Laboratory data

Mg (enthalpy of atomization at 298 K, 298.15 K) | lab-measured | cohesive energy 35.28 kcal/mol
Cs (Im-3m, A2, heat of sublimation at 298 K, 298 K) | lab-measured | cohesive energy 18.2 kcal/mol
Na (heat of atomization at 300 K, 300 K) | lab-measured | cohesive energy 26 kcal/mol
Ag (fcc, sublimation heat at 0 K, 0 K) | lab-measured | cohesive energy 69 kcal/mol
MgF2 (atomization enthalpy at 298.15 K, 298.15 K) | lab-measured | cohesive energy 336.82 kcal/mol
Ba (heat of atomization, 300 K) | lab-measured | cohesive energy 42.5 kcal/mol
Fe (sublimation enthalpy at 298 K, 298 K) | lab-measured | cohesive energy 99.5 kcal/mol
Pb (heat of sublimation, 298 K) | lab-measured | cohesive energy 46.5 kcal/mol
C (graphite, enthalpy of atomisation at 298 K, not 0 K, 298.15 K) | lab-measured | cohesive energy 170.89 kcal/mol
In (heat of sublimation at 25 C, 298 K) | lab-measured | cohesive energy 58 kcal/mol
GaSb (F-43m, sphalerite, heat of atomization from formation and evaporation heats) | lab-measured | cohesive energy 138.4 kcal/mol
Cr (heat of sublimation to atoms at 25 C, 298 K) | lab-measured | cohesive energy 94.9 kcal/mol
LiH (298 K) | lab-measured | cohesive energy 112.5 kcal/mol
K (heat of vaporization to atoms) | lab-measured | cohesive energy 21.5 kcal/mol
Co (enthalpy of formation of gaseous atoms, 298 K) | lab-measured | cohesive energy 102 kcal/mol
Sm (heat of sublimation at 25 C, 298 K) | lab-measured | cohesive energy 49.257 kcal/mol
Cs (at 0 K) | lab-measured | cohesive energy 18.8 kcal/mol
Sr (heat of sublimation, 298 K) | lab-measured | cohesive energy 39.2 kcal/mol
Sc (heat of sublimation at 25 C, 298 K) | lab-measured | cohesive energy 93 kcal/mol
Rb (298 K) | lab-measured | cohesive energy 19 kcal/mol
Re (enthalpy of atomization at 298.15 K, 298 K) | lab-measured | cohesive energy 187 kcal/mol
Hg (solid, heat of sublimation) | lab-measured | cohesive energy 15.4 kcal/mol
Sb (298 K) | lab-measured | cohesive energy 60 kcal/mol
Cu (heat of sublimation to atoms at 25 C, 298 K) | lab-measured | cohesive energy 80.5 kcal/mol
Sb (sublimation enthalpy at 298 K, 298 K) | lab-measured | cohesive energy 63 kcal/mol
Lu (P63/mmc, hcp, enthalpy of atomization, 298 K) | lab-measured | cohesive energy 102.2 kcal/mol
La (sublimation enthalpy at 25 C, 298 K) | lab-measured | cohesive energy 103 kcal/mol
Zr (enthalpy of atomisation at 298 K, 298 K) | lab-measured | cohesive energy 145.4 kcal/mol
Al (Fm-3m, fcc, heat of sublimation) | lab-measured | cohesive energy 78 kcal/mol
Rh (Fm-3m, fcc, heat of sublimation) | lab-measured | cohesive energy 133 kcal/mol
Sb (heat of sublimation to free atoms, 298 K) | lab-measured | cohesive energy 60.8 kcal/mol
Te (enthalpy of atomisation at 298 K, 298.15 K) | lab-measured | cohesive energy 50.6 kcal/mol